Reported measurements

| composition | unit cell, experimental |
|---|---|
| Mn0.162Ag0.838 (annealed and air-quenched solid solution, 297 K) | a = 4.085 Å |
| SmInAu (P-62m, powder, Fe2P type) | c = 4.043 Å |
| HgF2 | a = 5.537 Å |
| NaVF4 (monoclinic, 298 K) | a = 7.9 Å, b = 5.33 Å, c = 7.55 Å |